The band gap is 0 eV for Re3Si5Y2, 0 eV for CePtSi2, 0 eV for LaSi2, 5.05 eV for Si3N4, 0 eV for PrSi and 3.93 eV for Na2Ga2SiS6.